[measured] Al2(MoO4)3: standard entropy = 286.6 J/(mol K)
[measured] Ni0.3Zn0.7Fe2O4: standard entropy = 154.4 J/(mol K)
[measured] ZnO (zincite, 298 K): standard entropy = 43.64 J/(mol K)
[measured] TiB2 (298 K): standard entropy = 28.49 J/(mol K)
[measured] Ti2O3 (298 K): standard entropy = 78.873 J/(mol K)
[measured] CuBr (298 K): standard entropy = 96.2 J/(mol K)
[measured] HgS (black, 298 K): standard entropy = 88 J/(mol K)
[measured] Pb2O3 (298 K): standard entropy = 151.9 J/(mol K)
[measured] Cu9TlTe5 (298 K): standard entropy = 637 J/(mol K)
[measured] Al2O3 (hexagonal, 298.15 K): standard entropy = 51 J/(mol K)
[measured] As (α (grey), 298.15 K): standard entropy = 35.1 J/(mol K)
[measured] MgSiO3 (enstatite, 298.15 K): standard entropy = 66.3 J/(mol K)